Experiments find that Mn (2s, for Mn) has a core-level binding energy of 768.7 eV.

Experiment gives Pt(OH)4 (O 1s, average of database entries, for O) a core-level binding energy of 531.3 eV.